{"formula": "PbF4 (shortest (terminal) of three M-X distances in the MX6 octahedron, for Pb-F)", "source": "lab-measured", "bond length [Å]": 1.944}
{"formula": "WO3 (P-1, β, triclinic, shortest bond of W(4) site, W(4)-O(10), for W-O, 298 K)", "source": "lab-measured", "bond length [Å]": 1.738}
{"formula": "NaSbF4 (shortest of several unequal bonds, for Sb-F)", "source": "lab-measured", "bond length [Å]": 1.93}
{"formula": "BeO (P63mc, wurtzite, for Be-O)", "source": "lab-measured", "bond length [Å]": 1.645}
{"formula": "Au (Fm-3m, fcc, for Au-Au, 298 K)", "source": "lab-measured", "bond length [Å]": 2.884}
{"formula": "Na6Cu(P2O7)2(H2O)16 (terminal O, for P-O)", "source": "lab-measured", "bond length [Å]": 1.515}
{"formula": "TiAs (P63/mmc, TiP type, for Ti-As)", "source": "lab-measured", "bond length [Å]": 2.6}
{"formula": "N2O4 (cubic, for N-N, 20 K)", "source": "lab-measured", "bond length [Å]": 1.7561}
{"formula": "ErBO3 (C2/c, π, pseudowollastonite type, shortest bond, B2 site, for B-O, 293 K)", "source": "lab-measured", "bond length [Å]": 1.439}
{"formula": "CuCl2 (four short bonds, for Cu-Cl)", "source": "lab-measured", "bond length [Å]": 2.3}
{"formula": "Y2O3 (Ia-3, Y(2) site, mean over 6 neighbours, for Y-O)", "source": "lab-measured", "bond length [Å]": 2.283}
{"formula": "Ti2AlC (211 MAX phase, for Ti-Al, 10 K)", "source": "lab-measured", "bond length [Å]": 2.846}
{"formula": "Sb4O4(OH)2(NO3)2 (shortest Sb(III)-O distance, for Sb-O)", "source": "lab-measured", "bond length [Å]": 1.942}
{"formula": "Cr3C2 (orthorhombic, shortest Cr-Cr distance, for Cr-Cr)", "source": "lab-measured", "bond length [Å]": 2.487}
{"formula": "Y7I12Fe (R-3, for Y-Fe)", "source": "lab-measured", "bond length [Å]": 2.621}
{"formula": "Sb (rhombohedral, for Sb-Sb)", "source": "lab-measured", "bond length [Å]": 2.89}
{"formula": "La0.91Ce0.09FeO3 (orthorhombic perovskite, Fe-O1 bond, for Fe-O)", "source": "lab-measured", "bond length [Å]": 2.0074}
{"formula": "H2Ta6Cl18(H2O)6 (average M-M distance within the M6 cluster, for Ta-Ta)", "source": "lab-measured", "bond length [Å]": 2.962}
{"formula": "SiC (for Si-C)", "source": "lab-measured", "bond length [Å]": 1.887}
{"formula": "ScH2 (Fm-3m, CaF2 type, for Sc-H)", "source": "lab-measured", "bond length [Å]": 2.07}
{"formula": "V7O13 (mean in octahedron 3 (V5-V6), for V-O)", "source": "lab-measured", "bond length [Å]": 1.942}
{"formula": "Y2SiO5 (C2/c, monoclinic C2/c, mean, 6-coordinated Y(II) site, for Y-O)", "source": "lab-measured", "bond length [Å]": 2.252}
{"formula": "Li9Ge4 (Cmcm, for Ge-Ge)", "source": "lab-measured", "bond length [Å]": 2.44}
{"formula": "SbCl3F2 (terminal F, tetramer, for Sb-F)", "source": "lab-measured", "bond length [Å]": 1.97}
{"formula": "Cu2(OH)AsO4 (equatorial Cu-O in elongated CuO6 octahedron, for Cu-O)", "source": "lab-measured", "bond length [Å]": 2.04}
{"formula": "YBa2Cu3O6.91 (Pmmm, orthorhombic, Cu(2)-O(1), long apical bond, for Cu-O)", "source": "lab-measured", "bond length [Å]": 2.298}
{"formula": "Fe2SiO4 (Fd-3m, ahrensite, for Fe-O)", "source": "lab-measured", "bond length [Å]": 2.125}
{"formula": "MoO3 (Pnma, shortest of six Mo-O distances in distorted octahedron, for Mo-O)", "source": "lab-measured", "bond length [Å]": 1.67}
{"formula": "Bi1.3Sb0.7Ni9S8 (P4/mmm, hauchecornite, shortest Ni-S distance, for Ni-S)", "source": "lab-measured", "bond length [Å]": 2.26}
{"formula": "BaBr2 (for Ba-Br)", "source": "lab-measured", "bond length [Å]": 3.38}
{"formula": "CoP3 (Im-3, skutterudite, longer edge of anion ring, for P-P, 298 K)", "source": "lab-measured", "bond length [Å]": 2.34}
{"formula": "PtO2 (rutile type, other two of the six M-X bonds, for Pt-O)", "source": "lab-measured", "bond length [Å]": 1.989}